Laboratory data

DyMnO3 (Mn sublattice) | experimental | Néel temperature 38 K
LaMnO3 | experimental | Néel temperature 131 K